Experimental results

compound & method & mean surface energy [J/m²] \\
\hline
Au (at unstated elevated temperature) & experiment & 1.4 \\
Ag (in He, 1200 K) & experiment & 1.14 \\
Fe (just below melting point, approximate) & experiment & 1.8 \\
CeO2 (surface enthalpy, anhydrous surface, averaged over facets) & experiment & 1.16 \\
Cr (at melting point) & experiment & 2.3 \\
W (solid at melting point) & experiment & 2.65 \\
Fe (solid/vapour, average over faces, 1673 K) & experiment & 2.15 \\
Au (high temperature, printed temperature unit doubtful) & experiment & 1.4 \\
Mg & experiment & 0.79 \\
H2O (ice) & experiment & 0.109 \\
W (surface tension of solid, 2030 K) & experiment & 2.9 \\
TiC (in vacuum or inert atmosphere, 1373 K) & experiment & 1.19 \\
Ta (2973 K) & experiment & 2.48 \\
TiO2 (rutile, surface enthalpy) & experiment & 2.2 \\
Ag (polycrystal) & experiment & 1.543 \\
SiO2 (amorphous, hydrated surface in air, 296 K) & experiment & 0.129 \\
Pb (fcc, value for 0 K, 0 K) & experiment & 0.61 \\
TiO2 (P42/mnm, powder, rutile, surface enthalpy, from enthalpy versus surface area of nanoparticles, preliminary) & experiment & 2.2 \\
Ta & experiment & 2.8 \\
ZrO2 (powder, tetragonal, surface enthalpy, nanocrystalline, area from XRD crystallite size) & experiment & 0.9 \\
Cu0.706Zn0.294 (1123 K) & experiment & 1.75 \\
Au (polycrystal, gold containing 2% Ag, mean over temperature range, 923 to 1123 K) & experiment & 1.31 \\
Au (in He) & experiment & 1.4 \\
Fe (at high temperature) & experiment & 2 \\